By experiment, one obtains for ZnS (n-type, highest reported value, with Cu, 300 K) a Schottky barrier for electrons of 1.8 eV.
By experiment, one obtains for InP ((110) face, n-type, clean UHV-cleaved surface, with Ga) a Schottky barrier for electrons of 0.6 eV.